Values from experiment

| compound | melting point [K], measured |
|---|---|
| Nb2N | 2693 |
| Mn | 1510 |